composition, source, unit cell
"UPt2Si2 (P4/nmm, CaBe2Ge2 type)", experimental, "a = 4.197 Å, c = 9.691 Å"